Experiment gives FeCr2O4 (Fd-3m, at 420 nm, chromite) a reflectance of 13 %.